Values from experiment

Measurements on CoP3 (298 K) yield a formation enthalpy of -204.6 kJ/mol.

By experiment, one obtains for SrO2 a formation enthalpy of -651 kJ/mol.

Measurements on Na2Te (298 K) yield a formation enthalpy of -349.4 kJ/mol.

Measurements on VC (fcc metal sublattice, 298 K) yield a formation enthalpy of -100 kJ/mol.